Experimental results

According to lab measurements, GaAs (2.1e+16 carriers per cm³, n-type, Bridgman-grown, mainly silicon contaminated, 78 K) has an electron mobility of 7460 cm²/(V s).
In the laboratory, SiC (P63mc, 4H, n-type, N-doped, annealed at 2300 C, 100 K) shows an electron mobility of 3100 cm²/(V s).
According to lab measurements, ZnTe (n-type, semi-insulating, strongly illuminated) has an electron mobility of 340 cm²/(V s).
In the laboratory, SnS (4.5e+17 carriers per cm³, Br-doped n-type, in-plane of layers, 298 K) shows an electron mobility of 1268 cm²/(V s).